According to lab measurements, Si (donor, ground state, for P) has a defect level below the conduction band of 46 meV.
In the laboratory, CdTe (donor, Te site, tentative assignment, for F) shows a defect level below the conduction band of 14 meV.
In the laboratory, GaAs (donor, Ga site, for Ge) shows a defect level below the conduction band of 5.9 meV.
In the laboratory, GaN (wurtzite, donor, Ga site, corrected for nonlinear low-field behaviour, for Si) shows a defect level below the conduction band of 30 meV.
According to lab measurements, GaAs (donor, on Ga site, for C) has a defect level below the conduction band of 6 meV.
In the laboratory, GaN (film, donor, thermal activation energy at donor concentration 7.4e17 cm-3, for Si) shows a defect level below the conduction band of 12 meV.
In the laboratory, SiC (cubic, donor, isolated N on carbon site, attribution most probable, for N) shows a defect level below the conduction band of 54 meV.
In the laboratory, SiC (P63mc, 6H, donor, quasi-cubic site k1, for N) shows a defect level below the conduction band of 140 meV.
According to lab measurements, SiC (P63mc, 4H, donor, hexagonal site, N_D 3.8e18 cm-3, for N) has a defect level below the conduction band of 53 meV.
According to lab measurements, GaP (donor, P site, for Te) has a defect level below the conduction band of 89 meV.
According to lab measurements, CdS (donor, interstitial, for Li) has a defect level below the conduction band of 29 meV.
In the laboratory, Ga2O3 (C2/m, β, shallow donor, H-doped, Ga vacancy-hydrogen complex, for H) shows a defect level below the conduction band of 20 meV.
In the laboratory, GaN (film, donor, from linear zero-field extrapolation of 1s-2p+, slight underestimate, for Si) shows a defect level below the conduction band of 29 meV.
In the laboratory, Si (donor, substitutional, for Sb) shows a defect level below the conduction band of 43 meV.
In the laboratory, Si (donor, substitutional, for As) shows a defect level below the conduction band of 54 meV.
In the laboratory, SiC (P63mc, 6H, donor, C site, two cubic sites unresolved, lightly doped, for N) shows a defect level below the conduction band of 125 meV.
In the laboratory, C (Fd-3m, diamond, donor ionisation energy, for P) shows a defect level below the conduction band of 604 meV.
In the laboratory, Si (donor, ground state (lowest 1S level), for As) shows a defect level below the conduction band of 54 meV.
In the laboratory, P (black phosphorus, orthorhombic, donor, activation energy, approximate, for Te) shows a defect level below the conduction band of 39 meV.
According to lab measurements, Ge (donor, for As) has a defect level below the conduction band of 14 meV.
In the laboratory, PtSb2 (Pa-3, pyrite, donor, isolated-donor ionization energy, for Te) shows a defect level below the conduction band of 2.3 meV.
In the laboratory, GaP (donor, Ga site, for Sn) shows a defect level below the conduction band of 72 meV.
According to lab measurements, CdTe (shallow donor, Cd site, 1s ground state, for In) has a defect level below the conduction band of 14 meV.
According to lab measurements, GaAs (donor, for S) has a defect level below the conduction band of 5.9 meV.
According to lab measurements, SiC (R3m, 15R, donor, N concentration 6e16 cm-3, for N, 298 K) has a defect level below the conduction band of 47 meV.
In the laboratory, GaAs (film, EL2 electron trap, apparent activation energy with T^2 correction, MOVPE, for As antisite) shows a defect level below the conduction band of 785 meV.
According to lab measurements, SiC (P63mc, 6H, donor, hexagonal site, for P) has a defect level below the conduction band of 80 meV.
According to lab measurements, Si (double donor, singly ionized state (+/2+), ground state, for oxygen thermal donor TDD4) has a defect level below the conduction band of 138 meV.
In the laboratory, Si (double donor, first donor level (0/+), optical, for Se) shows a defect level below the conduction band of 307 meV.
In the laboratory, SiC (P63mc, 4H, donor, for N, 298 K) shows a defect level below the conduction band of 60 meV.
According to lab measurements, SiC (F-43m, 3C, donor, for N, 298 K) has a defect level below the conduction band of 55 meV.
In the laboratory, GaP (donor, P site, for Li, 2 K) shows a defect level below the conduction band of 91 meV.